Measured properties

When EuCo2P2 (I4/mmm, ThCr2Si2 type, Eu sublattice order, uncollapsed structure) is measured, the Néel temperature is 67 K.
Researchers measured CePd2Si2 (I4/mmm, ThCr2Si2 type) and found that its Néel temperature is 10 K.
When Gd0.5Er0.5Cr0.6Mn0.4O3 (Cr sublattice ordering, canted antiferromagnet, 100 Oe) is measured, the Néel temperature is 86.02 K.
When MnTe (P63/mmc, NiAs type) is measured, the Néel temperature is 308 K.
Researchers measured NpSb and found that its Néel temperature is 198 K.
Researchers measured NpS (Fm-3m, first-order transition) and found that its Néel temperature is 23 K.
Researchers measured Mn2O3 (Ia-3, cubic) and found that its Néel temperature is 80 K.
When GdMnO3 (Mn3+ ordering) is measured, the Néel temperature is 40 K.
Researchers measured YbMnO3 (hexagonal, Yb sublattice ordering, for Yb) and found that its Néel temperature is 4 K.
Researchers measured Au2Mn1.4Al0.6 and found that its Néel temperature is 415 K.
When Sm (α, cubic sites) is measured, the Néel temperature is 14 K.
When KMnF4 (powder, weak ferromagnetism below TN) is measured, the Néel temperature is 6 K.